formula & method & heat of adsorption [kcal/mol] \\
\hline
Rh (initial heat, per mole H2, for H2) & experiment & 28 \\
Pt ((111) face, initial heat, molecular adsorption, for O2) & experiment & 9 \\